In the laboratory, C (Fd-3m, (110) face, diamond, Australian diamond, along [001]) shows a Knoop hardness of 107.8 GPa.
According to lab measurements, B4C (approximate) has a Knoop hardness of 27 GPa.
According to lab measurements, C (Fd-3m, diamond, approximate guide value, abrasive grain) has a Knoop hardness of 80 GPa.
In the laboratory, MgO (ceramic, Knoop 100, 293 K) shows a Knoop hardness of 7.5 GPa.
According to lab measurements, SiC (black abrasive grain, 12 grit) has a Knoop hardness of 26.3 GPa.
In the laboratory, B4C (rhombohedral, approximate value) shows a Knoop hardness of 27 GPa.
In the laboratory, Al2O3 (298 K) shows a Knoop hardness of 26.6 GPa.
In the laboratory, Si3N4 shows a Knoop hardness of 17.2 GPa.
In the laboratory, ZrO2 (ceramic, 3 N load, structural ceramic) shows a Knoop hardness of 11.7 GPa.
In the laboratory, SiC (ceramic, 1 kg load, hot pressed at 2100 C with 2.5 wt% AlN, 0.2 wt% B4C and surfactant additives, 99.5% dense) shows a Knoop hardness of 20.6 GPa.
In the laboratory, SiC (F-43m, (111) face, 3C (β), 100 g load) shows a Knoop hardness of 28.15 GPa.
In the laboratory, CaF2 (Fm-3m, (001) face, fluorite, along [110], 298 K) shows a Knoop hardness of 1.57 GPa.
According to lab measurements, Si3N4 (α, average value, CVD crystals) has a Knoop hardness of 23 GPa.
In the laboratory, BN (F-43m, cubic, HK0.1) shows a Knoop hardness of 47 GPa.
In the laboratory, SiC shows a Knoop hardness of 25.4 GPa.
In the laboratory, Cu ((001) face, fcc, along [100], 298 K) shows a Knoop hardness of 0.47 GPa.